{"formula": "Si (donor ground state, for Sb)", "source": "measured", "defect level below the conduction band [meV]": 39}
{"formula": "ZnO (film, donor, tentative assignment, for Zn interstitial)", "source": "measured", "defect level below the conduction band [meV]": 40.2}
{"formula": "Si (donor, substitutional, ground state 1s(A1), for P)", "source": "measured", "defect level below the conduction band [meV]": 45.58}
{"formula": "Si (donor, 1s(A1) ground state, for P)", "source": "measured", "defect level below the conduction band [meV]": 45.47}
{"formula": "Ge (Au- acceptor, for Au, 20 to 300 K)", "source": "measured", "defect level below the conduction band [meV]": 200}
{"formula": "Si (cubic, donor, for P, 298 K)", "source": "measured", "defect level below the conduction band [meV]": 45}
{"formula": "Si (donor, substitutional, for Sb)", "source": "measured", "defect level below the conduction band [meV]": 43.1}
{"formula": "SiC (P63mc, 6H, donor, hexagonal (h) C site, for N)", "source": "measured", "defect level below the conduction band [meV]": 81}
{"formula": "ZnSe (donor, anion site, for F)", "source": "measured", "defect level below the conduction band [meV]": 29}
{"formula": "SiC (4H, donor, cubic site, for P)", "source": "measured", "defect level below the conduction band [meV]": 120}
{"formula": "GaN (shallow donor, activation energy, for Si)", "source": "measured", "defect level below the conduction band [meV]": 20}
{"formula": "In0.53Ga0.47As (shallow donor, group III site, approximate, for Si)", "source": "measured", "defect level below the conduction band [meV]": 5}
{"formula": "Ga0.71In0.29P (donor, for S)", "source": "measured", "defect level below the conduction band [meV]": 136}
{"formula": "GaP (donor, for Si)", "source": "measured", "defect level below the conduction band [meV]": 82.1}
{"formula": "Ge (substitutional double donor, singly ionised state D+ (+/++), for S)", "source": "measured", "defect level below the conduction band [meV]": 590}
{"formula": "SiC (P63mc, 6H, donor, cubic sites (k1, k2 unresolved), N at these sites 1.3e17 cm-3, for N)", "source": "measured", "defect level below the conduction band [meV]": 120}
{"formula": "Ga2O3 (β, deep acceptor, for Fe)", "source": "measured", "defect level below the conduction band [meV]": 860}
{"formula": "SiC (F-43m, 3C, donor, C site, for N)", "source": "measured", "defect level below the conduction band [meV]": 54.5}
{"formula": "GaP (donor, Ga site, unresolved spectra, for Li, 2 K)", "source": "measured", "defect level below the conduction band [meV]": 61}
{"formula": "CdTe (donor, halogen on Te site, electron trap depth, for Br)", "source": "measured", "defect level below the conduction band [meV]": 25}
{"formula": "SiC (6H, donor, hexagonal (h) site, for N)", "source": "measured", "defect level below the conduction band [meV]": 80}
{"formula": "GaP (donor, for O)", "source": "measured", "defect level below the conduction band [meV]": 900}
{"formula": "GaP (isoelectronic trap, electron binding energy, ground state, for N-N pair, NN5 (310))", "source": "measured", "defect level below the conduction band [meV]": 11}
{"formula": "Si (donor, 1s(E) excited state, for P)", "source": "measured", "defect level below the conduction band [meV]": 32.6}
{"formula": "Ge (donor, 1s(A1) ground state, for As)", "source": "measured", "defect level below the conduction band [meV]": 14.2}
{"formula": "GaAs (donor, Ga site, for Sn)", "source": "measured", "defect level below the conduction band [meV]": 5.817}
{"formula": "InP (double donor, +/++ transition, for P antisite (P on In site))", "source": "measured", "defect level below the conduction band [meV]": 300}
{"formula": "Si (donor, neutral, ground state 1s(A1), isolated tetrahedral site, for As, 10 K)", "source": "measured", "defect level below the conduction band [meV]": 53.77}
{"formula": "SiC (P63mc, 6H, donor, shallowest site, for N)", "source": "measured", "defect level below the conduction band [meV]": 81}
{"formula": "Ge (substitutional donor, for P)", "source": "measured", "defect level below the conduction band [meV]": 12.76}
{"formula": "GaAs (donor, As site, for Se)", "source": "measured", "defect level below the conduction band [meV]": 5}
{"formula": "SiC (6H, donor, quasicubic (k1) C site, thermal ionization, for N)", "source": "measured", "defect level below the conduction band [meV]": 137.6}